Experimental results

As measured, ZnFe2O4 (Fd-3m, spinel, indirect) is found to have an optical gap of 1.9 eV.
As measured, HgS (absorption, 300 K) is found to have an optical gap of 2.03 eV.
As measured, SnS2 (chemical vapor transport grown, 800-700 C) is found to have an optical gap of 2.21 eV.
As measured, CdO (film, spray pyrolysis, 40 mL solution, Tauc plot) is found to have an optical gap of 2.08 eV.
As measured, CdS (film, chemical bath deposited, mixed cubic and hexagonal phases, varies with film thickness, Tauc plot) is found to have an optical gap of 2.41 eV.
As measured, LiH3(SeO3)2 (approximate value, optical absorption edge, 298 K) is found to have an optical gap of 4.9 eV.
In2O3 (onset of interband transitions) was studied experimentally, and its optical gap equals 2.8 eV.
NiO (film, direct-gap Tauc plot, epitaxial film on MgO, optical transmission, 298 K) was studied experimentally, and its optical gap equals 3.56 eV.
As measured, Mg0.116Sn0.884O2 (P42/mnm, film, rutile, 200 nm sputtered film, annealed 500 °C in air, Tauc plot) is found to have an optical gap of 4.14 eV.
CdTe (bulk material, optical absorption, 300 K) was studied experimentally, and its optical gap equals 1.43 eV.
As measured, Ir3Si5 (P21/c, monoclinic, direct transitions, optical measurements) is found to have an optical gap of 1.56 eV.
Ge2Sb2Te5 (amorphous, film, as-prepared, sputtered, approximate, depends on deposition conditions) was studied experimentally, and its optical gap equals 0.7 eV.
As measured, In1.66Ga0.34O3 (film, 10 nm thick ALD film) is found to have an optical gap of 3.68 eV.
TiO2 (I41/amd, film, anatase, indirect, sol-gel film annealed at 450 C, Tauc plot) was studied experimentally, and its optical gap equals 3.3 eV.
WSe2 (two-dimensional (atomically thin) crystal, not bulk) was studied experimentally, and its optical gap equals 1.75 eV.
Ge0.07GaN (P63mc, film, wurtzite, direct, sputtered at 150 W, nominal composition, UV-Vis Tauc plot, 298 K) was studied experimentally, and its optical gap equals 2.96 eV.